## NdV2Al20 (Fd-3m, CeCr2Al20 type)
Experimental results
magnetic order: ferromagnetic

## LaFeAsO (undoped, low temperature)
Experimental results
magnetic order: antiferromagnetic

## Mn3(Cr(CN)6)2(H2O)12
Experimental results
magnetic order: ferrimagnetic

## ScMnO3 (P63cm, hexagonal, Mn spins)
Experimental results
magnetic order: antiferromagnetic

## V5S8 (film, ultra-thin film)
Experimental results
magnetic order: ferromagnetic

## Co2MnGa (Heusler)
Experimental results
magnetic order: ferromagnetic

## Co2FeSi
Experimental results
magnetic order: ferromagnetic

## Sr3Fe2O6.2
Experimental results
magnetic order: antiferromagnetic